Measured properties

Researchers measured Gd2O3 (film, cubic bixbyite) and found that its band gap is 5.2 eV. Researchers measured GaAs (film, exciton feature at the band edge, GaAs in a PIN GaAs/AlGaAs structure, electroreflectance, 300 K) and found that its band gap is 1.43 eV.